{"formula": "CsNb4Cl11 (cross-linking bond in cluster, for Nb-Nb)", "source": "experimental", "bond length [Å]": 2.84}
{"formula": "LuFeO3 (Pnma, orthorhombic perovskite (GdFeO3 type), shortest of three distances in octahedron, for Fe-O)", "source": "experimental", "bond length [Å]": 1.997}
{"formula": "Cs3H(TiO)4(SiO4)3(H2O)4 (powder, pharmacosiderite, to water oxygens, 2 bonds, for Cs-O)", "source": "experimental", "bond length [Å]": 2.82}
{"formula": "K2MnF5(H2O) (mean terminal Mn-F; bridging bonds longer, for Mn-F)", "source": "experimental", "bond length [Å]": 1.83}
{"formula": "BaY2CuO5 (Pnma, powder, shortest of several, for Cu-O)", "source": "experimental", "bond length [Å]": 1.976}
{"formula": "ErBO3 (C2/c, π, pseudowollastonite type, mean of four bonds, B2 site, for B-O, 293 K)", "source": "experimental", "bond length [Å]": 1.473}
{"formula": "Cs7O (P-6m2, mean, Cs coordinated by three O, for Cs-O)", "source": "experimental", "bond length [Å]": 2.95}
{"formula": "BN (P63/mmc, powder, hexagonal, for B-N)", "source": "experimental", "bond length [Å]": 1.446}
{"formula": "CuHg(SCN)4 (orthorhombic, shorter of two distances, for Hg-S)", "source": "experimental", "bond length [Å]": 2.52}
{"formula": "Cs2NaUCl6 (for U-Cl)", "source": "experimental", "bond length [Å]": 2.73}
{"formula": "Mg3(BO3)2 (Pnnm, for Mg-O)", "source": "experimental", "bond length [Å]": 2.15}
{"formula": "PbTiO3 (tetragonal perovskite, shortest of six Ti-O bonds, for Ti-O, 298 K)", "source": "experimental", "bond length [Å]": 1.766}
{"formula": "S (S10, for S-S)", "source": "experimental", "bond length [Å]": 2.056}
{"formula": "PtO2 (rutile type, four of the six M-X bonds, for Pt-O)", "source": "experimental", "bond length [Å]": 2.003}
{"formula": "Gd (P63/mmc, hcp, for Gd-Gd)", "source": "experimental", "bond length [Å]": 3.56}
{"formula": "B (β-rhombohedral, shortest B-B bond, between clusters (A-C), for B-B)", "source": "experimental", "bond length [Å]": 1.63}